## La0.7Sr0.3Mn0.9Cr0.1O3 (polycrystal, perovskite)
Experimental results
Curie temperature: 327 K

## Mn11Ge8 (film)
Experimental results
Curie temperature: 270 K

## MnAlGe (P4/nmm, Cu2Sb type, tetragonal)
Experimental results
Curie temperature: 518 K

## Co47.5Ni22.5Ga30.0
Experimental results
Curie temperature: 380 K